Values from experiment

Task: give the experimental result for GaN (P63mc, at 360 nm, wurtzite, close to the bandgap wavelength).
Answer: refractive index 2.6